Laboratory data

As measured, MgCr2O4 (Fd-3m, spinel) is found to have a density of 4.414 g/cm³. As measured, Pu is found to have a density of 19.5 g/cm³. As measured, SrO is found to have a density of 5.1 g/cm³. Cd0.7Zn0.3Se (300 K) was studied experimentally, and its density equals 5.5 g/cm³. As measured, ThC (Fm-3m, B1) is found to have a density of 10.64 g/cm³. As measured, TlSeCN (293 K) is found to have a density of 5.64 g/cm³. PuSi2 (β, hexagonal β-USi2 type) was studied experimentally, and its density equals 9.18 g/cm³. BaTiO3 (cubic) was studied experimentally, and its density equals 6.02 g/cm³. As measured, Ba2Zn2Fe12O22 (Y-type hexaferrite, X-ray density) is found to have a density of 5.46 g/cm³. As measured, Ag0.93Cu1.07S (II, hexagonal, X-ray density, 373 K) is found to have a density of 6.316 g/cm³. As measured, Cd0.74Zn1.76Fe(P2O7)2 (C2221, X-ray density, 296 K) is found to have a density of 4.018 g/cm³. NO2ClO4 (solid) was studied experimentally, and its density equals 2.2 g/cm³. Hg (solid, 227 K) was studied experimentally, and its density equals 14.26 g/cm³. As measured, Ba(Sc0.5Re0.5)O3 (perovskite-type) is found to have a density of 7.347 g/cm³. AgErTe2 (trigonal, CuScS2 type) was studied experimentally, and its density equals 7.8 g/cm³. K2S6O6 (triclinic) was studied experimentally, and its density equals 2.15 g/cm³. As measured, Ge3N4 (300 K) is found to have a density of 5.25 g/cm³. As measured, Hg (solid, solid at melting point, 234.3 K) is found to have a density of 14.17 g/cm³. Cs2LiLaBr6 (Fm-3m, elpasolite, Ce-doped) was studied experimentally, and its density equals 4.2 g/cm³. As measured, Ta2Be17 (rhombohedral) is found to have a density of 5.05 g/cm³. Ca5Mn(Si3O9)2 (P-1, dalnegorskite, natural sample, some Fe on Mn site) was studied experimentally, and its density equals 3.02 g/cm³. Be2SiO4 (phenacite) was studied experimentally, and its density equals 2.98 g/cm³. As measured, Pd0.603Ag0.397 is found to have a density of 11.5 g/cm³. Pr (hexagonal, 293 K) was studied experimentally, and its density equals 6.77 g/cm³. Ba2YCu3O7 (Pmmm, powder, orthorhombic, from unit cell, 298 K) was studied experimentally, and its density equals 6.38 g/cm³. As measured, Ca5Si6O17(H2O)5 (Cc, clinotobermorite-2M (MDO1)) is found to have a density of 2.611 g/cm³. NaAlSi3O8 (P-1, albite, specific gravity) was studied experimentally, and its density equals 2.63 g/cm³. Zn1.6Ti0.45Zr0.15Fe0.8O4 (α) was studied experimentally, and its density equals 5.3 g/cm³. MgDy6Ge2S14 (hexagonal, calculated from lattice parameters) was studied experimentally, and its density equals 5.529 g/cm³. Ta3AlC2 (P63/mmc, theoretical density from lattice parameters) was studied experimentally, and its density equals 12.2 g/cm³. MnSO4(H2O)4 (P21/c, ilesite, calculated from X-ray cell) was studied experimentally, and its density equals 2.26 g/cm³. As measured, CuInS2 (I-42d, tetragonal) is found to have a density of 4.73 g/cm³.